Reported measurements

Experiment gives SiO2 (amorphous, at 589.3 nm, fused silica, 99.9% fused silica) a refractive index of 1.459.
Experiment gives Tl2Co(SeO4)2(H2O)6 (at 589 nm, least principal value) a refractive index of 1.6442.
Experiment gives KH2PO4 (at 200 nm, in air, along c) a refractive index of 1.563.
Experiment gives RbH2PO4 (at 300 nm, tetragonal, in the basal plane) a refractive index of 1.5434.
Experiments find that KCN (at 589 nm, cubic, 298 K) has a refractive index of 1.41.
Experiment gives Pt(NH3)2Cl2 (isomer with NH3 trans to NH3, least principal value) a refractive index of 1.706.
Experiments find that KBO2 (at 589 nm, least principal value) has a refractive index of 1.45.
Experiments find that Sn2P2S6 (at 632.8 nm, least principal value, 298 K) has a refractive index of 2.9309.
Experiment gives LiRbB4O7 (at 700.5 nm, middle principal value, 298 K) a refractive index of 1.5336.
Experiment gives NaAlSi2O6 (at 589 nm, jadeite, single value for birefringent crystal) a refractive index of 1.66.
Experiments find that (Al2O3)2SO3(H2O)15 (at 589 nm, paraluminite, single tabulated index) has a refractive index of 1.47.
Experiment gives MnFe2O4 (at 671 nm) a refractive index of 2.3.
Experiment gives SiO2 (amorphous, at 2500 nm, fused silica) a refractive index of 1.43.
Experiments find that NaLi2PO4 (Pnma, at 589 nm, nalipoite, least principal value) has a refractive index of 1.533.
Experiments find that (NH4NO3)2(NH4)2SO4 (least principal value) has a refractive index of 1.519.
Experiments find that Ba(UO2)4(PO4)2(OH)4(H2O)8 (Cmcm, at 589 nm, bergenite, least principal value) has a refractive index of 1.66.